[measured] PuP (Fm-3m, rocksalt, in equilibrium with phosphorus): unit cell = a = 5.644 Å
[measured] CdSe (P63mc, wurtzite): unit cell = a = 4.309 Å, c = 7.034 Å
[measured] LiAl5O8 (Fd-3m, spinel, high-temperature form, stable above 1295 C): unit cell = a = 7.921 Å
[measured] LuGaZnO4 (R-3m, (1,1)-type): unit cell = a = 3.402 Å
[measured] Fe(H2AsO4)3(H2O)5: unit cell = a = 15.25 Å, b = 19.6 Å, c = 4.72 Å
[measured] HgPbF6 (R-3c, VF3 type, 298 K): unit cell = a = 5.27 Å, c = 15.9 Å
[measured] Tl2Ba2Ca3Cu4O12: unit cell = a = 3.85 Å, c = 42 Å
[measured] AlPO4 (orthorhombic (pseudotetragonal)): unit cell = c = 7.006 Å